Measured properties

Experiments find that C60 (R-3m, rhombohedral 2D polymer, polymerized at 5 GPa, 500 C) has a density of 2 g/cm³. Experiments find that Mn5(AsO4)2(OH)4 (P212121, arsenoclasite, calculated from X-ray cell) has a density of 4.21 g/cm³. Experiments find that B4C (particles or whiskers) has a density of 2.5 g/cm³. Experiment gives Cu2CdSnSe4 (tetragonal, calculated from X-ray cell) a density of 5.78 g/cm³. Experiments find that Pr9K(SiO4)6O2 (P63/m, apatite type, X-ray density) has a density of 5.48 g/cm³. Experiments find that Zn(NH3)2Cl2 has a density of 2.091 g/cm³. Experiment gives SiO2 (cristobalite, given as specific gravity, 298 K) a density of 2.33 g/cm³. Experiments find that CoS1.97 has a density of 4.8206 g/cm³. Experiment gives MnWO4 (huebnerite, natural mineral, specific gravity) a density of 7.12 g/cm³. Experiment gives Ce (Fm-3m, ccp, 298 K) a density of 6.774 g/cm³. Experiment gives Mn3Si (cubic, theoretical density) a density of 6.6 g/cm³. Experiment gives MgF2 (P42/mnm, rutile, X-ray density, 298 K) a density of 3.178 g/cm³. Experiments find that C (graphite, from specific gravity) has a density of 2.3 g/cm³. Experiments find that Ca3Si3O8(OH)2 (P-1, rosenhahnite, directly measured) has a density of 2.89 g/cm³. Experiment gives BaO2(H2O2) (monoclinic) a density of 4.19 g/cm³. Experiments find that AmF3 (P-3c1, LaF3 type) has a density of 9.53 g/cm³. Experiments find that SbTeI (orthorhombic, X-ray density) has a density of 5.96 g/cm³. Experiments find that TbN (theoretical density, cubic) has a density of 9.57 g/cm³. Experiments find that Al(NO3)3(H2O)9 (monoclinic, calculated from X-ray cell) has a density of 1.719 g/cm³. Experiment gives SrB8O13 (P21/c, X-ray density) a density of 2.714 g/cm³. Experiment gives AgBr a density of 6.49 g/cm³. Experiment gives NH4ReO1.5F3(H2O) (Fm-3m, cubic) a density of 3.57 g/cm³. Experiment gives CdSe (F-43m, zincblende, 300 K) a density of 5.7 g/cm³. Experiment gives Cu5AgPbS4 (furutobeite, calculated from cell) a density of 6.74 g/cm³.